Experimental results

Measurements on YBa2Cu3O7 (untwinned crystals) yield a superconducting temperature of 93 K.
Measurements on Re (hexagonal) yield a superconducting temperature of 1.697 K.
Measurements on In yield a superconducting temperature of 3.4145 K.
Measurements on LiTi2O4 (Fd-3m, spinel) yield a superconducting temperature of 13.7 K.
Measurements on YRh4B4 (CeCo4B4 type) yield a superconducting temperature of 11.3 K.
Measurements on AsPd2 (P-62m, Fe2P type (C22), high-temperature phase) yield a superconducting temperature of 1.7 K.
Measurements on Tl2Mo6Se6 (beta-batch samples) yield a superconducting temperature of 5.5 K.
Measurements on Ga (α) yield a superconducting temperature of 1.07 K.
Measurements on In (mean free path 1179 nm) yield a superconducting temperature of 3.367 K.
Measurements on YBa2Cu3O7 (orthorhombic 123, approximate, constant for oxygen content 6.8-7) yield a superconducting temperature of 90 K.
By experiment, one obtains for V (cubic) a superconducting temperature of 5.38 K.
Measurements on La1.93Sr0.07CuO4 yield a superconducting temperature of 14 K.